composition, source, shear modulus [GPa]
Au (300 K), lab-measured, 31
Fe, lab-measured, 79.3
KCl (650 K), lab-measured, 7.57
"Cu (fcc, low-temperature limit)", lab-measured, 49.28
Ni (approximate typical value), lab-measured, 77
"H2O (ice I, isotropic average, 270 K)", lab-measured, 3.4
Th, lab-measured, 31.6
"Se (amorphous, glass, listed for glass transition range)", lab-measured, 3.74
"Fe40Ni40B20 (amorphous, 298 K)", lab-measured, 59.6
V (low reliability), lab-measured, 46.6
"Al2O3 (ceramic, 99.5% alumina, >99% dense, microwave-annealed 1400 C, 20 mm tile)", lab-measured, 151.6
"Al2O3 (R-3c, ceramic, corundum, 99.5% purity)", lab-measured, 152
MgSiO3 (enstatite), lab-measured, 75.4
"Na0.35Bi0.35Sr0.3TiO3 (ceramic, cubic perovskite, over 95% dense, 298 K)", lab-measured, 58.77
"Mo (polycrystal, sintered, not fully dense (9.71 g/cm3))", lab-measured, 110
W (minimum over crystal directions), lab-measured, 151.4
"SiO2 (P42/mnm, stishovite, Voigt-Reuss-Hill average, 298 K)", lab-measured, 232.2
Dy (low reliability), lab-measured, 25.4
Cu (approximate engineering value), lab-measured, 43
"NiFe2O4 (Fd-3m, trevorite)", lab-measured, 71.3
"AlN (ceramic, hot-pressed, 298 K)", lab-measured, 137
"B2O3 (amorphous, glass, 298 K)", lab-measured, 6.55
"FeO (cubic, isotropic average from single-crystal constants, nonstoichiometric wüstite, zero-pressure value of linear fit)", lab-measured, 46.8
Mg (hcp), lab-measured, 17.6
Au, lab-measured, 28.5
"Ti (polycrystal, typical value, isotropic, 298 K)", lab-measured, 44.8
"Cu (isotropic, typical value, 298 K)", lab-measured, 46.9
Ti, lab-measured, 43.3
MgSiO3 (ilmenite), lab-measured, 132
Ge (300 K), lab-measured, 52
Al (hard rolled), lab-measured, 26.97
"ZrC (polycrystal, cubic, polycrystal average from single-crystal data, 293 K)", lab-measured, 170